The valence and conduction bands of CsSbS₆ are separated by 2.25 eV.

How wide is the bandgap in SrY₂S₄? It's 3.1 eV.